compound & method & linear thermal expansion coefficient [10⁻⁶/K] \\
\hline
Sr0.5Hf2(PO4)3 (powder, NZP type, along a, 298 to 1273 K) & experiment & 1.66 \\
VC (cubic) & experiment & 6.7 \\
CaMg0.93Fe0.07SiO4 (monticellite, Pbnm setting, along a, 298 to 1068 K) & experiment & 10.1 \\
AlN (298 to 473 K) & experiment & 4.03 \\
Ti0.497Ni0.503 (martensite, shape-memory fiber) & experiment & 6.6 \\
CaTiO3 (mean) & experiment & 14.1 \\
LaCrO3 (ceramic, orthorhombic, 298 to 513 K) & experiment & 6.7 \\
Hf (273 to 373 K) & experiment & 6.01 \\
Si3N4 (ceramic, approximate) & experiment & 3 \\
K (bcc, 273 to 323 K) & experiment & 84 \\
BaB2O4 (α, along c) & experiment & 33.3 \\
ZrW2O8 (ceramic, cubic, average across the structural transition, 291 to 991 K) & experiment & -5.57 \\
AlN (ceramic, translucent commercial grade, 298 to 773 K) & experiment & 4.4 \\
Y2Fe14B (paramagnetic, above Curie temperature, along c) & experiment & 12.6 \\
TiB2 (along a) & experiment & 6.4 \\
Mn (α, 4 K) & experiment & -0.11 \\
Al2O3 (γ, approximate typical value, washcoat material) & experiment & 8 \\
BP (1000 K) & experiment & 5.4 \\
H2O (polycrystal, ice, freshwater ice, 233 to 273 K) & experiment & 50 \\
GaPO4 (α-quartz type, along c) & experiment & 4.6 \\
HfC (Fm-3m, B1 (NaCl), MC_x) & experiment & 6.6 \\
Al2TiO5 (along a) & experiment & 9.5 \\
Ni12P5 (293 to 1073 K) & experiment & 14.05 \\
KMn0.9Ni0.1F3 (cubic, from smoothed lattice parameters, 296.5 K) & experiment & 17.8 \\
MgAl2O4 (Fd-3m, ceramic, spinel) & experiment & 7.7 \\
(ZrO2)0.92(Y2O3)0.08 (ceramic, 8 mol% yttria-stabilised zirconia, 293 to 1273 K) & experiment & 10.8 \\
Si (polycrystal, polysilicon) & experiment & 2.8 \\
Al2O3 (sapphire) & experiment & 6.6 \\
Si3N4 (ceramic, 0-40% porosity, 273 to 1673 K) & experiment & 3 \\
SiO2 (amorphous, type I silica glass, 273 to 873 K) & experiment & 0.523 \\
LaGaO3 (orthorhombic) & experiment & 10.6 \\
InP (150 K) & experiment & 2.28 \\